{"formula": "ZnO (along c, 300 to 673 K)", "source": "experimental", "linear thermal expansion coefficient [10⁻⁶/K]": 5}
{"formula": "Sc2(MoO4)3 (orthorhombic Sc2(WO4)3 type, along b, 183 to 298 K)", "source": "experimental", "linear thermal expansion coefficient [10⁻⁶/K]": 10.82}
{"formula": "Ni (373 to 673 K)", "source": "experimental", "linear thermal expansion coefficient [10⁻⁶/K]": 15.7}
{"formula": "SiC (ceramic, typical value)", "source": "experimental", "linear thermal expansion coefficient [10⁻⁶/K]": 4}
{"formula": "W (381 um diameter fiber)", "source": "experimental", "linear thermal expansion coefficient [10⁻⁶/K]": 4.5}
{"formula": "Lu2(MoO4)3 (orthorhombic Sc2(WO4)3 type, along b, 298 to 1073 K)", "source": "experimental", "linear thermal expansion coefficient [10⁻⁶/K]": -1.64}
{"formula": "La0.8Sr0.2Co0.2Fe0.8O3 (perovskite, temperature range not clearly stated)", "source": "experimental", "linear thermal expansion coefficient [10⁻⁶/K]": 14.8}
{"formula": "ZrB2 (hexagonal)", "source": "experimental", "linear thermal expansion coefficient [10⁻⁶/K]": 7}
{"formula": "MgSiO3 (mean over a temperature range)", "source": "experimental", "linear thermal expansion coefficient [10⁻⁶/K]": 10.8}
{"formula": "Ag (mean from 0 C to an upper temperature of 600-1000 C)", "source": "experimental", "linear thermal expansion coefficient [10⁻⁶/K]": 20.5}
{"formula": "Bi2Te3 (along c, 293 K)", "source": "experimental", "linear thermal expansion coefficient [10⁻⁶/K]": 22.2}
{"formula": "BeO (average over axes, (2a+c)/3, 301 to 1145 K)", "source": "experimental", "linear thermal expansion coefficient [10⁻⁶/K]": 8.87}
{"formula": "LiF", "source": "experimental", "linear thermal expansion coefficient [10⁻⁶/K]": 31.95}
{"formula": "Cu50Zr50 (amorphous, 298 K)", "source": "experimental", "linear thermal expansion coefficient [10⁻⁶/K]": 8.2}
{"formula": "SnO2 (P42/mnm, cassiterite, along c, 298 to 673 K)", "source": "experimental", "linear thermal expansion coefficient [10⁻⁶/K]": 5.6}
{"formula": "PbS (318.5 K)", "source": "experimental", "linear thermal expansion coefficient [10⁻⁶/K]": 18.73}
{"formula": "Zn (hexagonal, in the basal plane, 293 to 373 K)", "source": "experimental", "linear thermal expansion coefficient [10⁻⁶/K]": 14.1}
{"formula": "SiC (ceramic, α, 298 to 1273 K)", "source": "experimental", "linear thermal expansion coefficient [10⁻⁶/K]": 4.8}
{"formula": "Cd (in the basal plane, 293 to 373 K)", "source": "experimental", "linear thermal expansion coefficient [10⁻⁶/K]": 21.5}
{"formula": "ZrMo2O8 (trigonal, along a, 298 to 973 K)", "source": "experimental", "linear thermal expansion coefficient [10⁻⁶/K]": -5}
{"formula": "SiO2 (quartz, along c, 6 K)", "source": "experimental", "linear thermal expansion coefficient [10⁻⁶/K]": -0.0025}
{"formula": "LiB3O5 (powder, orthorhombic, along b, 323 K)", "source": "experimental", "linear thermal expansion coefficient [10⁻⁶/K]": 33.6}
{"formula": "Si3N4 (ceramic, sintered, typical value)", "source": "experimental", "linear thermal expansion coefficient [10⁻⁶/K]": 3.1}
{"formula": "Gd3Sc2Ga3O12 (Ia-3d, garnet, lightly Cr,Nd-doped)", "source": "experimental", "linear thermal expansion coefficient [10⁻⁶/K]": 7.4}
{"formula": "Pb (Fm-3m, fcc, 290 to 373 K)", "source": "experimental", "linear thermal expansion coefficient [10⁻⁶/K]": 29.3}
{"formula": "Pd (polycrystal, 82 to 289 K)", "source": "experimental", "linear thermal expansion coefficient [10⁻⁶/K]": 10.3}
{"formula": "NbB2 (along c)", "source": "experimental", "linear thermal expansion coefficient [10⁻⁶/K]": 8.4}
{"formula": "Pd (600 K)", "source": "experimental", "linear thermal expansion coefficient [10⁻⁶/K]": 13.9}
{"formula": "Lu (P63/mmc, hcp, polycrystal average, 297 K)", "source": "experimental", "linear thermal expansion coefficient [10⁻⁶/K]": 9.9}
{"formula": "TiO2 (ceramic, 100 K)", "source": "experimental", "linear thermal expansion coefficient [10⁻⁶/K]": 6.5}
{"formula": "MgFeTaO5 (along c)", "source": "experimental", "linear thermal expansion coefficient [10⁻⁶/K]": 13.7}
{"formula": "ZrC", "source": "experimental", "linear thermal expansion coefficient [10⁻⁶/K]": 6.82}